formula	ferroelectric Curie temperature (measured) [K]
Sr3Nb4TiO15 (tetragonal tungsten bronze)	403
Pb0.955Ge0.045Te (approximate)	150
Pb2FeNbO6 (rhombohedral)	393
K0.95Li0.05Ta0.4Nb0.6O3	438
KH2PO4	123
Pb5Ge3O11 (at 1 bar)	450
Sr0.5Ba0.5Nb2O6 (tetragonal)	403
Sb0.85Bi0.15SI	150
Pb(Fe0.5Nb0.5)O3 (relaxor, diffuse transition, approximate)	385
Ba2NaNb0.75Ta4.25O15 (tungsten bronze)	154
RbPb2Nb5O15 (tetragonal)	303
Pb3Fe2WO9 (perovskite, relaxor)	178